Reported measurements

formula, source, bond length [Å]
"Ba2YCu3O7 (Pmmm, orthorhombic, Y-O(3), for Y-O, 298 K)", experimental, 2.4
"HfI3 (β-ZrCl3 type, for Hf-I)", experimental, 2.9
"Ga (for Ga-Ga, 298 K)", experimental, 2.5
"CaCO3 (R-3c, calcite type, for C-O, 298 K)", experimental, 1.3
"Lu2SiO5 (C2/c, monoclinic C2/c, mean, 6-coordinated Lu(II) site, for Lu-O)", experimental, 2.2
"NaTaN2 (R-3m, mean over coordination shell, for Na-N)", experimental, 2.5
"Co2P2O7 (P21/c, α, mean over six-coordinated metal site, for Co-O, 298 K)", experimental, 2.1
"Li0.48V2O5 (β', shortest V-O distance, for V-O)", experimental, 1.5
"CsH3(SeO4)2 (Se-OH bond, HSeO4 unit, for Se-O)", experimental, 1.7
"TiO2 (I41/amd, anatase, for Ti-O)", experimental, 1.9
"NbS2Cl2 (C2/m, NbS2Cl2 type, monoclinic, shorter of two distances, for Nb-Cl)", experimental, 2.6
"N3P3Br6 (Pnma, P(2)-Br(3), for P-Br)", experimental, 2.2
"RbAlSi3O8 (feldspar, mean over 9 oxygen neighbours, for Rb-O)", experimental, 3.1
"Te2O4(HNO3) (equatorial, shortest Te-O, for Te-O)", experimental, 1.9
"Ti3Sb (I4/mcm, tetragonal, for Ti-Sb)", experimental, 2.8
"NaBr (Fm-3m, rock salt, for Na-Br)", experimental, 3
"Th(NO3)4(H2O)5 (to O(1) of one bidentate nitrate, for Th-O)", experimental, 2.6
"Mn7(OH)8(AsO4)2 (allactite, Mn(2) site, to hydroxyl, shortest, for Mn-O)", experimental, 2.1
"MgCO3 (R-3c, calcite type, for Mg-O)", experimental, 2.1
"SnHPO3 (average of the three bonds in the pyramidal Sn(II) site, for Sn-O)", experimental, 2.2
"Na2UO4 (Fmmm, β, shorter uranyl bond (2x), for U-O)", experimental, 1.9
TiC (for Ti-C), experimental, 2.2
"Fe(OH)TeO3(H2O) (sonoraite, shortest Te-O distance, Te(1) site, for Te-O)", experimental, 1.9
"K2Sn2O3 (R-3m, rhombohedral, shorter of two K-O distances, for K-O)", experimental, 3
"Ba0.99Pb0.01SO4 (baryte, mean over sulphate tetrahedron, for S-O)", experimental, 1.5
"CoSe2 (Pa-3, pyrite, for Co-Se)", experimental, 2.4
"AuCl3 (P21/c, terminal Cl, for Au-Cl)", experimental, 2.2
"Th (α, cF4, for Th-Th, 298 K)", experimental, 3.6
"Dy (P63/mmc, A3 (hcp), shorter of two near-neighbour distances, for Dy-Dy, 298 K)", experimental, 3.5
"CuRh2S4 (Fd-3m, cuprorhodsite, tetrahedral site, for Cu-S)", experimental, 2.3
"AlMgBO4 (Pnma, olivine type, T-O(1) bond, shortest in tetrahedron, for B-O)", experimental, 1.4
"ClF2SbF6 (one of two bonds in ClF2+, for Cl-F)", experimental, 1.6